Laboratory data

- MnSi1.7 (film, direct, optical measurements, 298 K): optical gap (experimental) 0.7 eV
- EuO (Fm-3m, NaCl type, onset of absorption, approximate, bulk powder or single crystal, optical absorption): optical gap (experimental) 1.1 eV
- Ni0.5Zn0.5Fe2O4 (ceramic, direct, sintered at 900 C): optical gap (experimental) 1.98 eV
- AgCl (indirect exciton absorption threshold, includes emitted TA(L) phonon energy, optical absorption, 4.2 K): optical gap (experimental) 3.26 eV